The band gap in lead hexaferrite (PbFe12O19) amounts to approximately 2.3 eV. Consider Cu2PbGeS4, which has a band gap of 1.55 eV.